Experimental results

By experiment, one obtains for ZnSe (density-of-states, 298 K) a hole mass of 0.65 m_e.